Values from experiment

Experiments find that Ti (polycrystal, commercial purity, ASTM grade 1, 273 to 573 K) has a linear thermal expansion coefficient of 9.2 10⁻⁶/K.
Experiments find that W (Im-3m, bcc, 2373 K) has a linear thermal expansion coefficient of 7.3 10⁻⁶/K.
Experiments find that Tl (100 K) has a linear thermal expansion coefficient of 23.7 10⁻⁶/K.
Experiments find that B4C (ceramic, 293 to 1273 K) has a linear thermal expansion coefficient of 5 10⁻⁶/K.
Experiment gives TiN (ceramic) a linear thermal expansion coefficient of 8.1 10⁻⁶/K.
Experiments find that Eu2O3 (B-form, 298 to 773 K) has a linear thermal expansion coefficient of 9.47 10⁻⁶/K.
Experiments find that UO2 (mean linear coefficient, 273 to 1273 K) has a linear thermal expansion coefficient of 10 10⁻⁶/K.
Experiments find that Mg2Al4Si5O18 (cordierite, 298 to 1073 K) has a linear thermal expansion coefficient of 1.5 10⁻⁶/K.
Experiments find that Ti (mean coefficient) has a linear thermal expansion coefficient of 8.7 10⁻⁶/K.
Experiment gives Ca5(PO4)3OH (apatite, along a, 298 to 1173 K) a linear thermal expansion coefficient of 13 10⁻⁶/K.
Experiment gives Al (in-plane of sheet) a linear thermal expansion coefficient of 23.2 10⁻⁶/K.
Experiments find that KZr2(PO4)3 (R-3c, rhombohedral, NaZr2(PO4)3 type, average linear coefficient, 293 to 1273 K) has a linear thermal expansion coefficient of -0.4 10⁻⁶/K.
Experiments find that Bi (100 K) has a linear thermal expansion coefficient of 12.3 10⁻⁶/K.
Experiments find that MgF2 (P42/mnm, rutile, in the basal plane, 298 K) has a linear thermal expansion coefficient of 9.4 10⁻⁶/K.
Experiment gives Mg (P63/mmc, hcp (A3), in the basal plane, 600 K) a linear thermal expansion coefficient of 28 10⁻⁶/K.
Experiments find that LiAlSiO4 (β-eucryptite, heat treated, along c) has a linear thermal expansion coefficient of -15.5 10⁻⁶/K.